Experimental results

Researchers measured Al2O3 (γ, 2p, for Al) and found that its core-level binding energy is 74.5 eV.
When Cr2O3 (film, 2p3/2, in passive film on Ni superalloy, for Cr) is measured, the core-level binding energy is 576.1 eV.
Researchers measured SnO (3d5/2, for Sn) and found that its core-level binding energy is 486.9 eV.
Researchers measured Fe16N2 (film, α'', 2p, single-crystal (001) film, for Fe) and found that its core-level binding energy is 708.3 eV.
Researchers measured As (3d5/2, for As) and found that its core-level binding energy is 42 eV.
When Pt(NH3)2(NO2)2 (Pt 4f7/2, for Pt) is measured, the core-level binding energy is 73.9 eV.
Researchers measured Cu (3s1/2, for Cu) and found that its core-level binding energy is 120 eV.
When K2NbF7 (F 1s, for F) is measured, the core-level binding energy is 685.4 eV.
Researchers measured As (3p1/2, for As) and found that its core-level binding energy is 146.2 eV.
When Y2O3 (O 1s, referenced to adventitious C 1s at 284.6 eV, for O) is measured, the core-level binding energy is 529.3 eV.
When LiI (3d5/2, for I) is measured, the core-level binding energy is 619.2 eV.
Researchers measured ZrCoH3 (3d5/2, relative to Fermi level, for Zr) and found that its core-level binding energy is 179.7 eV.
When BN (monolayer, hexagonal, 1s, monolayer on Cu foil, for B) is measured, the core-level binding energy is 190.8 eV.
When W (4d3/2, for W) is measured, the core-level binding energy is 255.8 eV.
Researchers measured ZrC (film, 3d5/2, ZrC component in Zr-C coating with 79 at.% C, for Zr, 298 K) and found that its core-level binding energy is 179.9 eV.
Researchers measured WO3 (powder, W 4f5/2, C 1s at 284.6 eV, minor oxide in WS2 product, for W) and found that its core-level binding energy is 37.8 eV.
Researchers measured Ta (3s1/2, for Ta) and found that its core-level binding energy is 2708 eV.
Researchers measured TiO (Ti 2p3/2, for Ti) and found that its core-level binding energy is 455.3 eV.
When SrO (film, 3d5/2, for Sr) is measured, the core-level binding energy is 132.4 eV.
Researchers measured Cu2ZnSnS4 (film, 2p1/2; electrodeposited and sulfurised, for Cu) and found that its core-level binding energy is 952.4 eV.
When MnSiO3 (2p3/2, for Mn) is measured, the core-level binding energy is 642.3 eV.
Researchers measured Gd (4s, for Gd) and found that its core-level binding energy is 376 eV.
When MgO (2p, for Mg) is measured, the core-level binding energy is 51.2 eV.
When CdTeO3 (powder, 1s, for O, 300 K) is measured, the core-level binding energy is 530.2 eV.
When Fe3O4 (powder, Fe 2p1/2, commercial powder, surface partly oxidised, for Fe) is measured, the core-level binding energy is 724.1 eV.
Researchers measured Te (M3 (3p3/2), for Te) and found that its core-level binding energy is 819 eV.
Researchers measured Ag (3s1/2, for Ag) and found that its core-level binding energy is 717 eV.
When Co (3p, average of unresolved doublet, for Co) is measured, the core-level binding energy is 60 eV.
Researchers measured Pb0.98Ga0.02Te (Ga 2p1/2, Ga3+ component, for Ga) and found that its core-level binding energy is 1144.5 eV.
When Bi (4d3/2, for Bi) is measured, the core-level binding energy is 464 eV.
When BaO (film, 3d5/2, for Ba) is measured, the core-level binding energy is 778.8 eV.
When Ca1.97Sm0.03GaNbO6 (Pnma, powder, double perovskite, 3d3/2, C 1s referenced, for Sm) is measured, the core-level binding energy is 1109.8 eV.